MnBr2(H2O)4 (perpendicular to bc plane, along a*, 2.547 K) | measured | thermal conductivity 0.05 W/(m K)